Values from experiment

- InP: zone-centre LO phonon (measured) 44 meV